Experimental results

When Co (hexagonal, K1' in K1' sin^2 + K2' sin^4 expansion, uniaxial, 298 K) is measured, the magnetic anisotropy constant is 0.41 MJ/m³.
Researchers measured BaCoZnFe16O27 (hexagonal, K1, 77 K) and found that its magnetic anisotropy constant is -0.34 MJ/m³.
Researchers measured Fe (Im-3m, α, K1, 73 K) and found that its magnetic anisotropy constant is 0.058 MJ/m³.
When Mn0.90Co0.10Fe2O4 (Fd-3m, spinel, K1, 200 K) is measured, the magnetic anisotropy constant is 0.04075 MJ/m³.
When BaFe12O19 (uniaxial Ku1, 4.2 K) is measured, the magnetic anisotropy constant is 0.44 MJ/m³.
Researchers measured Ni0.8025Fe0.1602Mo0.0373 (K1, quenched, 298 K) and found that its magnetic anisotropy constant is 0.00053 MJ/m³.
When NiFe2O4 (Fd-3m, spinel, 77 K) is measured, the magnetic anisotropy constant is -0.0087 MJ/m³.
When Fe0.7Co0.3 (K1, 293 K) is measured, the magnetic anisotropy constant is 0.0102 MJ/m³.